| composition | heat of adsorption [kJ/mol], experimental |
|---|---|
| Nb (polycrystal, low coverage, for O2, 298 K) | 870 |